Reported measurements

compound, source, work function [eV]
"W ((320) face, 78 K)", lab-measured, 4.58
Pb, lab-measured, 4.02
SrB6 (thermionic emitter), lab-measured, 2.67
Rh, lab-measured, 4.68
"EuS (Fm-3m, cubic)", lab-measured, 3.3
"InSb ((110) face, n-type)", lab-measured, 4.75
Cd (polycrystal), lab-measured, 4.07
Mn (approximate), lab-measured, 3.95
YbB6, lab-measured, 3.13
"Ta (polycrystal, Richardson value with fitted prefactor)", lab-measured, 4.2
"InAs (F-43m, zincblende)", lab-measured, 4.55
"K (Im-3m, bcc, 298 K)", lab-measured, 2.29
"Ag (film, film on tungsten)", lab-measured, 4.35
"Mg (polycrystal, averaged literature data)", lab-measured, 3.64
Al, lab-measured, 4.4
Al2O3, lab-measured, 4.7
"Au (film, sintered at 200 C)", lab-measured, 5.4
Ni ((111) face), lab-measured, 5.4
"NdB6 ((100) face, effective work function, zero-field, activated at 1923 K, 1873 K)", lab-measured, 3.19
W2C, lab-measured, 4.58
Zn (polycrystal or average over low-index faces), lab-measured, 4.33
MoN (capacitor top electrode material), lab-measured, 5.33
Rh ((100) face), lab-measured, 5.3
NbC (1400 K), lab-measured, 3.74
Ag (mean of several measurements), lab-measured, 4.28
Mo, lab-measured, 4.37
EuTe (Fm-3m), lab-measured, 3.6
"Cs (Im-3m, polycrystal, bcc)", lab-measured, 2.14
Zr (hcp), lab-measured, 4.05
"Ge (Fd-3m, diamond)", lab-measured, 5
Fe (α), lab-measured, 4.71
"Na (Im-3m, film, (111) face, bcc, deposited on W(111), face not verified)", lab-measured, 2.26